Reported measurements

As measured, AlSb (F-43m, zinc blende, 300 K) is found to have a density of 4.3 g/cm³.